Experimental results

[experimental] Fe2SiO4 (at 589 nm, fayalite, greatest principal value): refractive index = 1.89
[experimental] Pb(UO2)(SiO4)(H2O) (P21/c, at 589 nm, kasolite, least principal value): refractive index = 1.9
[experimental] Ca2Al4Si12O32(H2O)8 (Pc, at 589 nm, yugawaralite, middle principal value): refractive index = 1.497
[experimental] GaAs (F-43m, at 1064 nm, zincblende, 300 K): refractive index = 3.4804